In the laboratory, Si (at 750 nm) shows an extinction coefficient of 0.01.
In the laboratory, Te (at 488 nm, along c) shows an extinction coefficient of 4.85.
According to lab measurements, Pd (at 579 nm) has an extinction coefficient of 3.41.
In the laboratory, Cr (at 8060 nm, 298 K) shows an extinction coefficient of 29.76.
According to lab measurements, Au (at 650 nm, bulk metal) has an extinction coefficient of 3.5.
In the laboratory, Cu2O (at 632.8 nm) shows an extinction coefficient of 0.11.
In the laboratory, InAs (at 488 nm) shows an extinction coefficient of 1.83.
In the laboratory, Zn (at 441 nm) shows an extinction coefficient of 3.19.
In the laboratory, InP (at 619.9 nm, 740 K) shows an extinction coefficient of 0.42493.
According to lab measurements, Cu (at 589 nm, bulk metal surface in vacuum) has an extinction coefficient of 2.62.
In the laboratory, Ge (at 1240 nm, bulk sample) shows an extinction coefficient of 0.05.
According to lab measurements, Ge (at 632 nm, 298 K) has an extinction coefficient of 0.7.
In the laboratory, Cr (film, at 1611 nm) shows an extinction coefficient of 4.31.
In the laboratory, CoSi2 (Fm-3m, at 258 nm, fluorite) shows an extinction coefficient of 2.402.
In the laboratory, SiO2 (amorphous, at 13.4 nm) shows an extinction coefficient of 0.0087.
According to lab measurements, Pt (yellow light) has an extinction coefficient of 4.26.